Reported measurements

- BaTiO3 (at 633 nm, tetragonal 4mm, in the basal plane): refractive index (experimental) 2.41